Values from experiment

Li0.5Fe1.25Mn1.25O4 (spinel) by measurement -> Curie temperature 100 K
Dy (α, mean of cooling and warming) by measurement -> Curie temperature 90 K
NdS1.40 (1e+21 carriers per cm³) by measurement -> Curie temperature 22 K
Mn0.55Al0.45 by measurement -> Curie temperature 623 K
YbRhSb (Pnma, TiNiSi type, weak ferromagnetism, probably canted antiferromagnet) by measurement -> Curie temperature 2.7 K
Cu2MnIn (Fm-3m, Heusler) by measurement -> Curie temperature 449 K
Gd0.4Ho0.6Co5 by measurement -> Curie temperature 1010 K
ErNi0.90Al1.10 (P-62m, Fe2P type) by measurement -> Curie temperature 16 K
Ho (P63/mmc, hcp, conical ferromagnet to helical antiferromagnet) by measurement -> Curie temperature 19 K
Mn2TiO4 (P4322, α, tetragonal distorted spinel) by measurement -> Curie temperature 69 K
Y3Fe5O12 (polycrystal) by measurement -> Curie temperature 552 K
Ba2Co2Fe28O46 (X-type) by measurement -> Curie temperature 740 K
MnFeP0.45As0.55 (approximate) by measurement -> Curie temperature 300 K
Fe3GeTe2 (approximate value) by measurement -> Curie temperature 230 K
CoS2 (cattierite) by measurement -> Curie temperature 110 K
Fe2O3 (γ, approximate) by measurement -> Curie temperature 900 K